Values from experiment

Q: What melting point has been measured for Cr5Si3 (tetragonal, approximate)?
A: 1600 °C.

Task: give the experimental result for Ru (P63/mmc, hcp).
Answer: melting point 2300 °C

Q: What melting point has been measured for Al(ClO4)3(H2O)6 (melts in its water of hydration)?
A: 120.8 °C.

Q: What melting point has been measured for Ti2Be17?
A: 1632 °C.

Q: What melting point has been measured for CoI2 (approximate)?
A: 500 °C.

Q: What melting point has been measured for KMnCl3 (congruent)?
A: 496 °C.

Task: give the experimental result for BaZrSi3O9 (melts with formation of BaSi2O5 and ZrSiO4).
Answer: melting point 1450 °C

Task: give the experimental result for KSn2F5.
Answer: melting point 354 °C

Task: give the experimental result for PbSO4.
Answer: melting point 1190 °C

Q: What melting point has been measured for Mo5Si3 (tetragonal)?
A: 2190 °C.

Task: give the experimental result for Mo3Si (cubic, incongruent).
Answer: melting point 2025 °C

Q: What melting point has been measured for Y5Si4 (congruent)?
A: 1840 °C.

Q: What melting point has been measured for CaCl2(H2O)4?
A: 39 °C.

Task: give the experimental result for (GeH3)3As.
Answer: melting point -84 °C

Q: What melting point has been measured for Co(ClO4)2(H2O)5 (hexagonal)?
A: 143 °C.

Q: What melting point has been measured for P (white)?
A: 44.4 °C.

Q: What melting point has been measured for ZnGd4S7 (incongruent)?
A: 1680 °C.

Task: give the experimental result for ZrN (melting or dissociation, not distinguished).
Answer: melting point 2980 °C

Task: give the experimental result for NaCl (rocksalt).
Answer: melting point 801 °C

Task: give the experimental result for Mo (cubic).
Answer: melting point 2617 °C

Task: give the experimental result for LiNbO3 (approximate).
Answer: melting point 1240 °C

Q: What melting point has been measured for Ga2Se3 (β)?
A: 1020 °C.

Q: What melting point has been measured for CaSiO3 (wollastonite, transforms to pseudowollastonite at 1180 C before melting)?
A: 1540 °C.

Q: What melting point has been measured for NaI?
A: 661.8 °C.

Task: give the experimental result for HNO3(H2O)3 (solid).
Answer: melting point -18.47 °C

Task: give the experimental result for U (γ, body-centred cubic).
Answer: melting point 1133 °C

Task: give the experimental result for Sm2O3 (approximate).
Answer: melting point 2300 °C

Task: give the experimental result for Dy2Nb2O8 (approximate).
Answer: melting point 1950 °C

Q: What melting point has been measured for RuSi (high-temperature phase)?
A: 1750 °C.

Q: What melting point has been measured for TiCu2 (incongruent, peritectic)?
A: 892 °C.

Q: What melting point has been measured for LiOH (anhydrous)?
A: 471 °C.

Task: give the experimental result for Mo3C2 (Fm-3m, α (NaCl type), incongruent, peritectic; carbon-deficient MoC1-x near 40 at.% C).
Answer: melting point 2560 °C